[measured] AlAs (300 K): smallest direct gap = 3.01 eV
[measured] Bi2Te3: smallest direct gap = 0.18 eV
[measured] FeSi2 (Cmce, film, β, polycrystalline on Si(100), ion beam synthesis, Y point, photoreflectance, 77 K): smallest direct gap = 0.92 eV
[measured] C (Fd-3m, diamond, approximate, zone-centre direct transition, reflectivity): smallest direct gap = 7.3 eV
[measured] GaS (peak position, possibly excitonic, reflection peak, 298 K): smallest direct gap = 2.83 eV
[measured] ZnSiAs2 (298 K): smallest direct gap = 2.13 eV
[measured] Ga2O3 (ε (κ)): smallest direct gap = 4.9 eV
[measured] AlSb (cubic): smallest direct gap = 2.5 eV
[measured] FeSi2 (Cmce, film, β, epitaxial film, optical absorption): smallest direct gap = 0.87 eV
[measured] Si (Fd-3m, diamond, approximate): smallest direct gap = 3.4 eV
[measured] Bi2S3 (film, electrodeposited film): smallest direct gap = 1.7 eV
[measured] ZnGeP2 (reflectance spectra, 300 K): smallest direct gap = 2.34 eV
[measured] ZnSiAs2 (I-42d, chalcopyrite, A transition, pseudodirect material, 300 K): smallest direct gap = 2.12 eV
[measured] BaSnO3 (Pm-3m, film, cubic perovskite, heteroepitaxial): smallest direct gap = 3.56 eV
[measured] Al0.532In0.468P (298 K): smallest direct gap = 2.53 eV
[measured] AlSb (cubic, at Γ point, 4.2 K): smallest direct gap = 2.3 eV
[measured] AlSb: smallest direct gap = 2.32 eV
[measured] MoSe2 (A exciton transition energy, exciton binding not added, piezoreflectance, 300 K): smallest direct gap = 1.55 eV
[measured] TlBr: smallest direct gap = 3.02 eV
[measured] CdO (polycrystal, optical, degenerate n-type, annealed at 800 C, Burstein-shifted, photocurrent spectroscopy): smallest direct gap = 2.22 eV
[measured] GaP: smallest direct gap = 2.78 eV
[measured] GaP (extrapolated from photoconductivity data, photoconductivity): smallest direct gap = 2.9 eV
[measured] GaP (0 K): smallest direct gap = 2.9 eV
[measured] AlAs (at zone centre, 0 K): smallest direct gap = 3.1 eV